## TiO2 (polycrystal, tetragonal, 293 K)
Measured results
Poisson's ratio: 0.268

## Al2O3 (ceramic, 99+% pure)
Measured results
Poisson's ratio: 0.239

## LiIO3 (P63)
Measured results
Poisson's ratio: 0.23

## Pb0.975Ti0.975Mn0.025O2.975 (ceramic, tetragonal perovskite, 97.7% dense)
Measured results
Poisson's ratio: 0.21